compound & method & refractive index \\
\hline
Na2S2O3(H2O)5 (at 589 nm, monoclinic, least principal value) & experiment & 1.489 \\
Cs2Mn(SO4)2(H2O)6 (P21/c, at 589.3 nm, Tutton salt, least principal value, 298 K) & experiment & 1.4946 \\
ZrSiO4 (I41/amd, at 589 nm, zircon, in the basal plane) & experiment & 1.92 \\
AlPO4(H2O)2 (at 589 nm, metavariscite, least principal value) & experiment & 1.551 \\
ZrO2 (film, visible) & experiment & 2.1 \\
ZnSe (at 1030 nm) & experiment & 2.489 \\
Li1.12Na0.05Mg6.52Si7.93O21.91F2.09 (at 589 nm, proto-amphibole, orthorhombic, greatest principal value) & experiment & 1.5928 \\
Al5Sb3O14(OH)2 (C2/m, at 589 nm, bahianite, middle principal value) & experiment & 1.87 \\
CaMnMg2Al2(PO4)4(OH)2(H2O)8 (P2/c, at 589 nm, whiteite-(CaMnMg), greatest principal value) & experiment & 1.59 \\
Sb (at 400 nm, along c) & experiment & 1.1297 \\
CaCO3 (at 1042 nm, calcite, in the basal plane) & experiment & 1.6428 \\
KMg3(AlSi3O10)(OH)2 (at 589 nm, phlogopite) & experiment & 1.6 \\